| compound | band gap [eV], lab-measured |
|---|---|
| CdTe (F-43m, zincblende) | 1.53 |
| CuGaS2 (approximate) | 2.4 |
| Pb5Bi12Se23 (indirect) | 0.26 |
| WO3 (n-type) | 2.8 |
| CdTe (Γ6-Γ8 separation, 300 K) | 1.43 |
| GaAs (semi-insulating, 298 K) | 1.42 |
| C (Fd-3m, diamond) | 5.18 |
| Mg0.36Zn0.64O (P63mc, film, wurtzite) | 4.04 |
| AgFeSe2 | 0.3 |
| CdF2 (approximate) | 8.0 |
| HfSe2 (P-3m1, 1T) | 1.13 |
| Ba2BiInS5 (Cmc21) | 1.55 |
| CdS (n-type, approximate) | 2.42 |
| P (Cmce, black, 0 K) | 0.33 |
| GaSb (thermal band gap, 300 K) | 0.68 |
| CdGa2Se4 (I-4, indirect, optical absorption) | 2.25 |